Measured properties

- BaTiO3 (298 K): Poisson's ratio (experimental) 0.325
- Ti (polycrystal, hcp, textured rolled and annealed plate): Poisson's ratio (experimental) 0.33
- Li (quasi-isotropic, 298 K): Poisson's ratio (experimental) 0.3734
- CaF2 (Fm-3m, fluorite): Poisson's ratio (experimental) 0.28
- Ti (298 K): Poisson's ratio (experimental) 0.32
- Lu (P63/mmc, hcp, 300 K): Poisson's ratio (experimental) 0.261
- Fe3Al2(SiO4)3 (almandine, average over crystal directions, 298 K): Poisson's ratio (experimental) 0.27
- RbBr (Fm-3m, polycrystal, NaCl structure, Voigt-Reuss-Hill average of single-crystal constants, 298 K): Poisson's ratio (experimental) 0.298
- Eu (bcc): Poisson's ratio (experimental) 0.152
- TiB2 (298 K): Poisson's ratio (experimental) 0.1
- Au (fully annealed bulk, 300 K): Poisson's ratio (experimental) 0.425
- Cu50Zr50 (amorphous, metallic glass): Poisson's ratio (experimental) 0.36
- K (83 K): Poisson's ratio (experimental) 0.35
- Al2O3 (isotropic average from single-crystal constants, 300 K): Poisson's ratio (experimental) 0.235
- Si3N4 (ceramic, α and β mixture, hot isostatically pressed, Mg, Fe, Al, W impurities): Poisson's ratio (experimental) 0.28
- SiO2 (α, isotropic aggregate average): Poisson's ratio (experimental) 0.077
- SiC (ceramic, sintered, 3.16 g/cm3): Poisson's ratio (experimental) 0.16
- Ti (isotropic): Poisson's ratio (experimental) 0.321
- SiC (ceramic, direct sintered, density 3.147 g/cm3): Poisson's ratio (experimental) 0.16
- BP (F-43m): Poisson's ratio (experimental) 0.19
- SiC (ceramic, hot-pressed from beta powder with B4C and C additives, 298 K): Poisson's ratio (experimental) 0.15
- Gd: Poisson's ratio (experimental) 0.259
- Os (hcp): Poisson's ratio (experimental) 0.25
- NH4Al(SO4)2(H2O)12 (cubic, Hill average of single-crystal constants, 298 K): Poisson's ratio (experimental) 0.288